Experimental results

composition, source, electron mobility [cm²/(V s)]
"ZnO (P63mc, film, 5e+19 carriers per cm³, wurtzite, undoped, vacuum-deposited, c-axis oriented film, Hall, 298 K)", measured, 4.2
"ZnS (P63mc, α, wurtzite, along c)", measured, 280
PbSe (300 K), measured, 1200
"Pb0.94Eu0.06Se (film, 1.1e+19 carriers per cm³, n-type, Bi doped, epilayer on BaF2, Hall coefficient at 1 T, Hall, 300 K)", measured, 300
"ZnO (P63mc, wurtzite, approximate maximum value over temperature, 80 K)", measured, 2000
"SiC (P63mc, 1e+16 carriers per cm³, 6H, n-type, carriers is donor density, along c, 300 K)", measured, 60
"AlN (film, 1.8e+15 carriers per cm³, n-type, Si-doped)", measured, 125
"InP (film, 4e+15 carriers per cm³, undoped, 3 um GSMBE layer, Hall, 77 K)", measured, 24000
"InP (F-43m, sphalerite, 298 K)", measured, 5400
"ZnO (film, 1e+21 carriers per cm³, Al-doped, 4.6 at.%, deposited at 250 C)", measured, 6
"ZnO (film, 9.3e+19 carriers per cm³, Al-doped, RF sputtered at 150 W)", measured, 0.25
"InAs (very lightly doped limit, 300 K)", measured, 33000
"ZnSe (film, 5.2e+15 carriers per cm³, n-type, epitaxial on semi-insulating GaAs, Hall factor taken as 1, Hall, 300 K)", measured, 424
"GaAs (film, 6.1e+18 carriers per cm³, n-type, Se-doped, cycled OMVPE growth, Hall)", measured, 915
"C (Fd-3m, film, diamond, lightly P-doped, order 1e16 cm-3 phosphorus, 298 K)", measured, 660
"SnO2 (film, F-doped, APCVD, hydrogen plasma treated)", measured, 70
"HoB4 (ceramic, 1.2e+22 carriers per cm³, single-band analysis, corrected for porosity, Hall, 293 K)", measured, 17.3
"SiC (F-43m, film, 7.6e+15 carriers per cm³, 3C, n-type, N-doped epilayer, Hall)", measured, 592
"In0.973Eu0.027Sb (film, 8.6e+16 carriers per cm³, n-type, MBE grown at 280 C, Hall, 300 K)", measured, 200
"Ge (2e+17 carriers per cm³, n-type, carriers given as doping level, 298 K)", measured, 2750
"ZnO (film, 3e+20 carriers per cm³, Al-doped, RF sputtered from ceramic target with 0.5-1.0 wt% Al2O3, before etching)", measured, 40
"Si (undoped, 300 K)", measured, 1500
CuInSe2 (tetragonal), measured, 300
"Si (high-purity, lattice mobility, drift, 300 K)", measured, 1350
"C (diamond, lightly doped, 300 K)", measured, 1800
"SnO2 (film, 5.3e+20 carriers per cm³, ALD film grown with H2O2, oxygen-deficient n-type)", measured, 19.3
"Cd3As2 (2e+18 carriers per cm³, n-type, degenerate, approximate value, Hall, 300 K)", measured, 20000
CdTe (298 K), measured, 950
"HgSe (F-43m, zincblende, n-type, along [100], Hall, 300 K)", measured, 16200
"C (Fd-3m, diamond, type II diamond, drift, 300 K)", measured, 1800
"C (P63/mmc, graphite, along c, 300 K)", measured, 100
"InP (2.3e+18 carriers per cm³, n-type, Ge-doped, 297 K)", measured, 1020